- GdC2: Curie-Weiss temperature (measured) -53 K
- RbMnCl3 (doped with <1% Sm3+, 130 to 300 K): Curie-Weiss temperature (measured) -135 K
- Y3Ni13B2: Curie-Weiss temperature (measured) 76 K
- Gd4Rh3: Curie-Weiss temperature (measured) 33 K
- Nd2O3: Curie-Weiss temperature (measured) -27 K
- ErSi2 (P6/mmm, C32): Curie-Weiss temperature (measured) 0 K
- NaGdMnWO6 (P21): Curie-Weiss temperature (measured) -27 K
- TbVO3 (distorted perovskite, annealed sample): Curie-Weiss temperature (measured) -5 K
- MnTe (hexagonal layered): Curie-Weiss temperature (measured) -690 K
- CeZn (Pm-3m, CsCl type): Curie-Weiss temperature (measured) 18 K
- CeAg2Si2 (I4/mmm, polycrystal, ThCr2Si2 type, 100 to 300 K): Curie-Weiss temperature (measured) -15 K
- YbVO3 (distorted perovskite, annealed sample): Curie-Weiss temperature (measured) -20 K
- Nd2PdSi3: Curie-Weiss temperature (measured) 18 K
- MnCr2S4 (Fd-3m, spinel): Curie-Weiss temperature (measured) -10 K
- GdRh2Si2 (in the basal plane): Curie-Weiss temperature (measured) 9.2 K
- Ce0.075Co4Sb12 (filled skutterudite): Curie-Weiss temperature (measured) 0.2 K